formula & method & defect level above the valence band [meV] \\
\hline
GaP (acceptor, on P site, for Si) & experiment & 204 \\
ZnSe (acceptor, approximate value, for As) & experiment & 110 \\
ZnSe (acceptor, approximate value, for N) & experiment & 92 \\
GaAs (acceptor, in p-type layer converted by annealing in hydrogen, for Mn) & experiment & 110 \\
GaAs (acceptor, 1S ground state, for Zn) & experiment & 30.7 \\
InSb (F-43m, zincblende, acceptor, for Cd) & experiment & 9.86 \\
GaN (acceptor, approximate, shallow Be-related state, for Be) & experiment & 100 \\
Ga0.8In0.2As0.12Sb0.88 (film, double acceptor, deeper level, tentative assignment, undoped p-type, for group-III-on-V antisite) & experiment & 76 \\
SiC (4H, acceptor, deeper of two levels, for Al) & experiment & 369 \\
GaSb (acceptor, for Ge, 1.8 K) & experiment & 9.5 \\
GaAs (deep level, one of three listed, for Cu) & experiment & 440 \\
GaAs (acceptor binding energy, for C) & experiment & 26 \\
SiC (acceptor, for Al) & experiment & 260 \\
GaAs (double acceptor, 0/- level, for Ga antisite on As site) & experiment & 78 \\
Ge (first of two levels, for Cr) & experiment & 70 \\
SiC (P63mc, 6H, acceptor, c-site, for Ga, 4 K) & experiment & 333 \\
Hg0.63Cd0.37Te (film, acceptor, for Hg vacancy) & experiment & 9.7 \\
In0.35Ga0.65N (film, acceptor, approximate value, for Mg) & experiment & 43 \\
CuInS2 (acceptor, from free-to-bound emission, for Cu vacancy) & experiment & 110 \\